Values from experiment

composition	thermal conductivity (measured) [W/(m K)]
Ba3MgTa2O9 (perovskite, 1473 K)	2.6
Ge (cubic, 298 K)	54.4
CaO (473 K)	11.3
MnSi1.8 (polycrystal, higher manganese silicide, lattice part, two-band analysis; same for Al-doped, constant to 823 K, 300 K)	2.3
Mg2Al4Si5O18 (ceramic, cordierite, sample density 2.53 g/cm3, 1473 K)	2.2
ThO2 (ceramic, hot pressed, bulk density 9.58 g/cm3, 422 K)	11.2
BN (film, hexagonal, 4 layers, suspended, exfoliated, in the basal plane, 300 K)	286
Se (A8, along c)	4.52
Ni0.78Cr0.22 (approximate, composition converted from wt%, 373 K)	14
Pd (solid at melting point, 1825 K)	99
Al2O3 (ceramic, cutting-tool ceramic)	23
Cd (273 K)	97.41